Laboratory data

Q: What static permittivity has been measured for Bi0.48Na0.44K0.04Ba0.04TiO3 (film, eps33, at 10 or 100 kHz)?
A: 530.

Q: What static permittivity has been measured for BaTiO3 (unclamped, dc, along a)?
A: 3600.

Task: give the experimental result for H2O (ice Ih, 223.15 K).
Answer: static permittivity 115

Q: What static permittivity has been measured for Na0.97Ca0.03Al1.03Si2.97O8 (albite, at radio frequency)?
A: 5.58.